Values from experiment

HfB2 | experimental | density 11.2 g/cm³
KGdO2 (R-3m, α-NaFeO2 type) | experimental | density 5.73 g/cm³
H2O (P63/mmc, ice I (hexagonal), 273 K) | experimental | density 0.9168 g/cm³
FeO(OH) (lepidocrocite (gamma), from specific gravity) | experimental | density 4.1 g/cm³